Some typical values of the band-gap energy are 2.54 eV for Li2EuGeS4, 0.14 eV for tantalum trisulfide (TaS3), 2.6 eV for Tl2SiS3 and 1.4 eV for TlS2.